Measured properties

Na0.43Ca0.57Al1.57Si2.43O8 (plagioclase, radio frequencies, natural mineral) by measurement -> static permittivity 6.61
GaN (in the basal plane) by measurement -> static permittivity 9.5
Nd2BaCuO5 (ceramic, microwave frequency) by measurement -> static permittivity 17.6
Ba0.6Sr0.4TiO3 (film, at 100 kHz, undoped, 0.26 um thick, 298 K) by measurement -> static permittivity 450
CaTiSiO5 (titanite) by measurement -> static permittivity 45
ZnO (bulk material) by measurement -> static permittivity 7.77
BaNd0.5Nb0.5O3 (ceramic, at microwave frequency) by measurement -> static permittivity 44
LiTaO3 by measurement -> static permittivity 44
SiO2 (amorphous, fused silica fiber) by measurement -> static permittivity 3.8
SiO2 (amorphous, fused silica fiber, 99.95 wt% SiO2) by measurement -> static permittivity 3.8
Sr0.61Ba0.39Nb2O6 (in the basal plane) by measurement -> static permittivity 450
Sr0.88Ca0.12(Li0.25Nb0.75)O3 (ceramic, perovskite, at 9 GHz) by measurement -> static permittivity 38.3
Ba0.7Bi0.15Na0.15TiO3 (ceramic, at 1 kHz, 298 K) by measurement -> static permittivity 960
(Pb0.94Sr0.06)(Ti0.47Zr0.53)O3 (ceramic, poled, along poling axis, constant strain) by measurement -> static permittivity 635
Ca0.7La0.15Nd0.15Ti0.7Ga0.15Al0.15O3 (perovskite, at microwave frequency) by measurement -> static permittivity 45.2
TiO2 (anatase) by measurement -> static permittivity 36